Laboratory data

formula, source, linear thermal expansion coefficient [10⁻⁶/K]
"SiC (hexagonal, along a)", measured, 4.2
"ZrSi2 (approximate value, 473 to 1273 K)", measured, 8.3
"Ru (polycrystal, 423 K)", measured, 7.2
Pb (400 K), measured, 29.8
"Nd (P63/mmc, hcp, along c)", measured, 11.7
"S (rhombic, 293 K)", measured, 74
"Al2O3 (ceramic, 99.6% alumina, 298 to 573 K)", measured, 7
"BeO (ceramic, substrate ceramic)", measured, 6.1